formula	activation energy of diffusion (experimental) [eV]
Ge (interstitial diffusion, for Li)	0.5
Si (intrinsic diffusivity, for B)	3.46
Si (interstitialcy mechanism, for Zn)	1.4
BaO (for Ba, 1473 to 1673 K)	4
Fe (Im-3m, bcc, for H)	0.08673
NaI (low-temperature range, mechanism unknown, for Cu)	0.957
GaAs (film, intrinsic, As-rich (about 1 atm As), for Al)	3.5
ZrSiO4 (I41/amd, zircon, for Pb, 1273 to 1773 K)	5.7003
Mg2SiO4 (MgSiO3 buffered, for Si, along [100], 1523 to 1793 K)	6.2
CaF2 (Fm-3m, fluorite, intrinsic, for F)	2
Fe0.745Al0.255 (Fm-3m, D03, for Fe)	2.89
SiO2 (amorphous, silica glass, for H2, 573 to 1273 K)	0.44969
InSb (for Se, 653 to 773 K)	1.87
Si (doubly negative vacancy term, at n = ni, for P)	4.37
Si (neutral-vacancy component, for Ga)	3.39
Ti (Im-3m, β (bcc), straight-line Arrhenius fit, for Ti)	1.36
Si (for Sb)	3.98
LiNbO3 (effective, proton exchange in benzoic acid, for H, along a)	0.842
Si (low Ge content, unstrained, for Ge)	5.3325
AgCl (for Cl, 598 to 716 K)	1.62
GaAs (apparent activation energy, for S)	2.6
Pb (for Sn)	1.03
Ni (dilute solute, chemical diffusion, for W)	3.3269
Fe (Im-3m, α, for Co)	2.3417
Hg0.8Cd0.2Te (slow component, independent of Hg pressure, for Cd, 673 to 763 K)	1.55
Si (for H, 1240 to 1480 K)	0.48
Si (migration of the divacancy as a unit, from reorientation of its axis, for divacancy)	1.3
Se (amorphous, for In)	0.32
Si (for O)	2.53
Ni (fcc, dilute limit, middle of three temperature ranges, for H)	0.41
SiO2 (amorphous, film, for Sb)	8.74
Pr7O12 (iota, self-diffusion, near-stoichiometric, at constant oxygen pressure, for O)	0.82609